Values from experiment

[experimental] Ba2NaNb5O15 (at 589 nm, least principal value): refractive index = 2.256
[experimental] Ca10(PO4)6ClF (at 589 nm, along c): refractive index = 1.631
[experimental] ZnS (film, optical coating): refractive index = 2.35
[experimental] CsI (at 10000 nm, cubic, 298 K): refractive index = 1.7396
[experimental] NH4CrO3F (orthorhombic, least principal value): refractive index = 1.623
[experimental] LiRbB4O7 (at 633 nm, least principal value, 298 K): refractive index = 1.5111
[experimental] Lu2O3 (at 589 nm, B): refractive index = 1.99
[experimental] CaSO4(H2O)2 (at 486 nm, gypsum, greatest principal value, 285 K): refractive index = 1.5355
[experimental] K2S3O6 (Pnma, at 589 nm, K5_1 type, middle principal value): refractive index = 1.5641
[experimental] KMg3F2Si3AlO10 (at 589 nm, fluorine phlogopite, greatest principal value): refractive index = 1.547
[experimental] NaCaB5O7(OH)4(H2O)3 (P21/c, at 589 nm, probertite, greatest principal value): refractive index = 1.544
[experimental] Ca5H2(AsO4)4(H2O)9 (at 589 nm, guerinite, least principal value): refractive index = 1.576